Experimental results

compound & method & Debye temperature [K] \\
\hline
NaCl (Fm-3m, NaCl structure, elastic, 298 K) & experiment & 322 \\
Eu1.85Ce0.15CuO4 (I4/mmm, ceramic, T', Eu site only, not whole lattice; argon annealed 875 C, for Eu) & experiment & 165 \\
Ni (bulk value, kinematic analysis, diffraction) & experiment & 390 \\
KAlSi3O8 (microcline, elastic) & experiment & 551 \\
Al2O3 (R-3c, sapphire) & experiment & 1041 \\
Co (from liquid-helium-range heat capacity, calorimetric) & experiment & 445 \\
Mg2SiO4 (Pnma, forsterite, calorimetric) & experiment & 768 \\
CaAl2Si2O8 (elastic, 298 K) & experiment & 546 \\
Hf (99.96% purity) & experiment & 252 \\
Ni75Al25 (Pm-3m, Cu3Au type, from fit at 10 to 15 K, calorimetric) & experiment & 467 \\
Ba8Ni3.8Si42.2 (Pm-3n, clathrate type-I, calorimetric) & experiment & 431 \\
La6Ni6P17 (I-43m, polycrystal, calorimetric) & experiment & 380 \\
K (fit to specific heat at temperatures near the Debye temperature, calorimetric) & experiment & 100 \\
CaF2 & experiment & 474 \\
Pb (average over temperature range, calorimetric) & experiment & 86 \\
GaAs & experiment & 355 \\
KBr (from low-temperature T^3 dependence, calorimetric) & experiment & 173 \\
CsCl (Pm-3m, CsCl structure, low-temperature limit, calorimetric, 0 K) & experiment & 174 \\
NaCl (from heat capacity at T via T^3 law, calorimetric, 15 K) & experiment & 297 \\
Hf (low-temperature limit (0 K), calorimetric) & experiment & 252 \\
Sn (metallic) & experiment & 200 \\
Ba8Ni6Ge40 (diffraction) & experiment & 268 \\
InAs (273 K) & experiment & 280 \\
K (calorimetric) & experiment & 90 \\
Si (Fd-3m, diamond cubic, from low-temperature specific heat, calorimetric) & experiment & 647 \\
Nb (295 K) & experiment & 250 \\
As (near 0 K, from T^3 law, calorimetric) & experiment & 282 \\
Pb (chosen to match Debye curve to measured specific heat over a wide temperature range, calorimetric) & experiment & 88 \\
YAl3(BO3)4 (approximate, from specific heat at 1.5-25 K, calorimetric) & experiment & 820 \\
Zn (from specific heat at half the Dulong-Petit value, calorimetric) & experiment & 234 \\
Pd (Fm-3m, fcc, from specific heat between θ/2 and θ, calorimetric) & experiment & 290 \\
YAl2Si2 (polycrystal, CaAl2Si2 type, sample contains up to 5% Al impurity, calorimetric) & experiment & 390 \\